[experimental] Rh(NH3)3(NO2)3 (second of two listed entries, least principal value): refractive index = 1.7
[experimental] YVO4 (at 1341.4 nm, along c): refractive index = 2.2